As measured, Fe2TiO5 (along c) is found to have a linear thermal expansion coefficient of 3 10⁻⁶/K.